Laboratory data

By experiment, one obtains for Zr (shorter of two sets, 6 neighbours, for Zr-Zr) a bond length of 3.18 Å.

By experiment, one obtains for Co (ε, hcp, for Co-Co) a bond length of 2.506 Å.

Measurements on C (graphite, in-plane bond, for C-C) yield a bond length of 1.42 Å.

By experiment, one obtains for Li3GaN2 (antifluorite-type, for Ga-N) a bond length of 1.95 Å.

By experiment, one obtains for Al3Th (P63/mmc, powder, hexagonal, for Al-Al) a bond length of 2.79 Å.

Measurements on CeO (for Ce-O) yield a bond length of 2.54 Å.

By experiment, one obtains for FeSO4 (Cmcm, powder, α, CrVO4 type, Fe-O(1), shorter of two Fe-O distances, for Fe-O) a bond length of 2.02 Å.

Measurements on Mg28Ge10O48 (Pbam, Mg(2)-O(7), for Mg-O) yield a bond length of 2.132 Å.

Measurements on Nd0.8Sr0.2Mn0.9Co0.1O3 (Pnma, powder, orthorhombic perovskite, mean B-O, mixed Mn/Co site, sol-gel sample, for Mn-O) yield a bond length of 1.961 Å.

Measurements on C (graphite, within layer, for C-C, in the basal plane) yield a bond length of 1.415 Å.

Measurements on BaB2O4 (exocyclic bond, approximate, for B-O) yield a bond length of 1.32 Å.

Measurements on SiO2 (low quartz, mean over SiO4 tetrahedron, for Si-O) yield a bond length of 1.609 Å.

By experiment, one obtains for SnCl4(S8O)2 (P21/c, for S-O) a bond length of 1.52 Å.

By experiment, one obtains for Zr (for Zr-Zr) a bond length of 3.16 Å.

Measurements on Cs2SnCl6 (Fm-3m, for Sn-Cl) yield a bond length of 2.43 Å.

By experiment, one obtains for KHCO3 (shorter of the listed distances for this pair, for C-O) a bond length of 1.257 Å.